Laboratory data

formula	unit cell (experimental)
LaMn0.5Ir0.5O3 (perovskite, pseudocubic subcell, cube root of volume per formula unit)	a = 3.93 Å